Values from experiment

When Ge (four-coordinate structure, for Ge-Ge) is measured, the bond length is 2.44 Å.
When U2N2Se (P-3m1, Ce2O2S type, for U-N, 300 K) is measured, the bond length is 2.25 Å.
When Ca (for Ca-Ca, 298 K) is measured, the bond length is 3.95 Å.
Researchers measured K3W2Cl9 (for W-W) and found that its bond length is 2.42 Å.
Researchers measured NH4HF2 (solid, F...F distance across hydrogen bond in HF2 ion, for F-F) and found that its bond length is 2.269 Å.
Researchers measured Rb2Pt(CN)4(H2O)1.5 (C2/c, intra-chain Pt-Pt stacking distance, for Pt-Pt) and found that its bond length is 3.421 Å.
Researchers measured Ca2Al4Si12O32(H2O)8 (mean Si-O distance in the silicate tetrahedra, for Si-O) and found that its bond length is 1.609 Å.
Researchers measured Ni3Zr (P63/mmc, powder, Ni3Sn type, for Zr-Ni) and found that its bond length is 2.66 Å.
Researchers measured K2Pt(CN)4Br0.3(H2O)3 (Pt-Pt spacing along the chain, for Pt-Pt) and found that its bond length is 2.88 Å.
Researchers measured Y2Ti2O7 (Fd-3m, cubic, mean of 8 Y-O in first shell, for Y-O) and found that its bond length is 2.43 Å.
Researchers measured Na0.21Nb6Cl10.5O3 (mean, inner O ligand, for Nb-O) and found that its bond length is 1.975 Å.
When BaGe3O6(OH)2 (C2/c, shortest, to OH, for Ba-O) is measured, the bond length is 2.74 Å.
Researchers measured MnCl2(H2O)4 (water H2O(2), first H, for O-H) and found that its bond length is 0.971 Å.
When HIO3 (α, I=O, first of two, for I-O) is measured, the bond length is 1.8 Å.
Researchers measured Se (trigonal (grey), for Se-Se) and found that its bond length is 2.374 Å.
Researchers measured (S5N5)(AlCl4) (orthorhombic, mean, second AlCl4 unit, for Al-Cl) and found that its bond length is 2.124 Å.